Experimental results

| compound | unit cell, experimental |
|---|---|
| TiFeSi (hexagonal) | a = 6.24 Å, c = 6.96 Å |
| PrGaO3 (GdFeO3 type, 298 K) | a = 5.462 Å, b = 5.486 Å, c = 7.731 Å |
| DyBa2Cu3O7 (nominal O7) | c = 11.709 Å |
| Ba0.67Sn2.66Cr1.34O8 (hollandite, monoclinic, unique axis c) | a = 10.516 Å, b = 10.025 Å, c = 3.104 Å |
| AuZn3 (primitive cubic) | a = 7.893 Å |
| PrRh2Zn20 (Fd-3m, powder, CeCr2Al20 type, 298 K) | a = 14.294 Å |
| ZnCr2S4 (Fd-3m, H1_1 (spinel type)) | a = 9.94 Å |
| SrFeO2.75 (perovskite) | a = 3.853 Å |
| LiAlSiO4 (β-eucryptite, heat treated, 650 C) | a = 10.509 Å, c = 11.147 Å |
| Ru2TiSi (Fm-3m, powder, L2_1) | a = 5.96 Å |
| Si3N4 (P31c, polycrystal, α) | a = 7.761 Å, c = 5.614 Å |
| Ni2Si (powder, δ) | b = 5.009 Å |